According to lab measurements, KFeSe2 (C2/c) has a Néel temperature of 310 K.
In the laboratory, Cr (bcc, approximate) shows a Néel temperature of 310 K.